| compound | unit cell, measured |
|---|---|
| BaSO3 (monoclinic) | a = 6.647 Å, b = 5.483 Å, c = 4.645 Å |
| HfSe2 (P-3m1, CdI2 type) | a = 3.748 Å |
| MoB (β, CrB type) | a = 3.16 Å, c = 3.08 Å |
| Ce2Ti3O8.4 (perovskite type) | a = 3.89 Å |
| Cs2LiLuCl6 (Fm-3m, elpasolite) | a = 10.409 Å |
| LiGd(PO3)4 (powder, monoclinic, I2/a setting, 300 K) | a = 9.635 Å, b = 7.035 Å, c = 13.191 Å |
| Nb3Ga (Pm-3n, Cr3Ga type) | a = 5.181 Å |
| Sb2.16As0.84S2 (pääkkönenite) | a = 10.75 Å, c = 12.49 Å |
| Yb5Ir4Si10 (P4/mbm, Sc5Co4Si10 type) | a = 12.503 Å, c = 4.182 Å |
| Yb2Ti2O7 (Fd-3m, pyrochlore) | a = 10.03 Å |
| HfF4 (powder, monoclinic, alternative cell setting with monoclinic angle 126.1 deg) | a = 11.68 Å, b = 9.84 Å, c = 7.62 Å |
| SrO2 (I4/mmm, CaC2 type) | c = 6.59 Å |
| Zn3Hg (hexagonal) | a = 2.705 Å, c = 5.451 Å |
| Si2S2Br4 (orthorhombic) | a = 12.794 Å, b = 11.602 Å, c = 6.683 Å |
| CsI (CsCl type) | a = 4.56 Å |
| Pb3(TeO3)2Br2 (monoclinic) | a = 16.915 Å, b = 5.681 Å, c = 11.062 Å |
| ZnF2 (P42/mnm, rutile) | a = 4.72 Å, c = 3.14 Å |
| KFe3(FeSi3O10)(OH)2 (ferriannite) | a = 5.43 Å, b = 9.404 Å, c = 10.341 Å |
| MgS (F-43m, zincblende) | a = 5.62 Å |
| Yb0.39In0.02Co2.4Fe1.6Sb12 (Im-3, powder, filled skutterudite) | a = 9.088 Å |
| Ba(Sn0.22Pb0.78)3 (R-3m, BaPb3 type) | a = 7.288 Å, c = 25.406 Å |
| Nd2SnS5 (orthorhombic, axis setting with a < b) | a = 7.772 Å, b = 11.218 Å, c = 3.927 Å |
| C6N9H3LiCl (poly(triazine imide) intercalated with LiCl, hexagonal) | a = 8.468 Å, c = 6.75 Å |
| Sm0.36Ca0.554Sr0.086MnO3 (polycrystal, orthorhombic) | a = 5.355 Å, b = 5.372 Å, c = 7.569 Å |